Values from experiment

Ag (as-cast) by measurement -> Vickers hardness 42 kgf/mm²
Ni (polycrystal, annealed, industrial purity) by measurement -> Vickers hardness 125 kgf/mm²
CrN by measurement -> Vickers hardness 1100 kgf/mm²
MgO (ceramic, dense, fine-grained) by measurement -> Vickers hardness 600 kgf/mm²
Tb ((0001) face, basal plane) by measurement -> Vickers hardness 80 kgf/mm²
Cr23C6 by measurement -> Vickers hardness 1650 kgf/mm²
V (bcc, 293 K) by measurement -> Vickers hardness 165 kgf/mm²
Al2O3 (ceramic, cutting tool ceramic) by measurement -> Vickers hardness 1600 kgf/mm²